Mg2SiO4 (adiabatic, 1200 K) by measurement -> bulk modulus 112.9 GPa
Al (isothermal, commercial-purity Al 1060, 293 K) by measurement -> bulk modulus 73.75 GPa
NbO2 (tetragonal, isothermal, Hill average from single-crystal constants, 296 K) by measurement -> bulk modulus 234.19 GPa
Al (Fm-3m, isothermal, zero pressure) by measurement -> bulk modulus 72.5 GPa
Ta by measurement -> bulk modulus 186 GPa
CaMgSi2O6 (clinopyroxene, adiabatic, 298 K) by measurement -> bulk modulus 113 GPa
N2 (solid, measurement temperature between 1 and 300 K) by measurement -> bulk modulus 1.2 GPa
Sn (I41/amd, β (white tin), 293 K) by measurement -> bulk modulus 58.2 GPa